K4Mo2(SO4)4(H2O)2 (bridging sulfate oxygen, for Mo-O) | experimental | bond length 2.136 Å
RbO3 (one of two inequivalent O-O bonds, for O-O) | experimental | bond length 1.341 Å
CdI2 (P-3m1, CdI2 type, 2H, for Cd-I) | experimental | bond length 2.988 Å
CeP (six-coordinate structure, for Ce-P) | experimental | bond length 2.95 Å
XePtF11 (Pnma, mean in PtF6 octahedron, for Pt-F) | experimental | bond length 1.91 Å
CuCl (F-43m, sphalerite (B3), for Cu-Cl) | experimental | bond length 2.345 Å
Ca3Cr2(SiO4)3 (uvarovite, mean of six cation-oxygen distances in octahedral site, for Cr-O) | experimental | bond length 1.985 Å
NiHg(SCN)4(H2O)2 (monoclinic, for Hg-S) | experimental | bond length 2.5 Å